KH2PO4 (tetragonal) | lab-measured | elastic constant C12 -5 GPa
NaCl (halite, 1050 K) | lab-measured | elastic constant C12 11 GPa
Na (Im-3m, bcc) | lab-measured | elastic constant C12 6.2 GPa
Ag (fcc, adiabatic, 298 K) | lab-measured | elastic constant C12 91 GPa
MgO | lab-measured | elastic constant C12 94 GPa
InSb (cubic) | lab-measured | elastic constant C12 37 GPa
Ni3Fe (298 K) | lab-measured | elastic constant C12 148 GPa
CsBr (4.2 K) | lab-measured | elastic constant C12 10 GPa
Ni (fcc) | lab-measured | elastic constant C12 152 GPa
Cd (P63/mmc, hcp, adiabatic, 300 K) | lab-measured | elastic constant C12 40 GPa
CdS (hexagonal) | lab-measured | elastic constant C12 52 GPa
Th (cubic, 300 K) | lab-measured | elastic constant C12 49 GPa
Pb0.47Sn0.53Te (Fm-3m, NaCl structure, 298 K) | lab-measured | elastic constant C12 13 GPa
Fe0.943O (cubic, 298 K) | lab-measured | elastic constant C12 123 GPa
KBr (1003 K) | lab-measured | elastic constant C12 5.4 GPa
NaCl (Fm-3m, NaCl type) | lab-measured | elastic constant C12 13 GPa
Zr (hexagonal, 298 K) | lab-measured | elastic constant C12 73 GPa
GaSe | lab-measured | elastic constant C12 29 GPa